Laboratory data

formula, source, unit cell
Pb13CuSb7S24 (meneghinite), measured, "a = 11.36 Å, b = 24.06 Å, c = 99.07 Å"
"FeH (hcp Fe sublattice, hydrogen-deficient, H/Fe 0.65 to 0.81, quenched from high pressure, 80 K)", measured, "a = 2.686 Å, c = 4.38 Å"
"Sc2Ir6B (Fm-3m, 298 K)", measured, a = 7.965 Å
"TaC0.994 (Fm-3m, NaCl type)", measured, a = 4.455 Å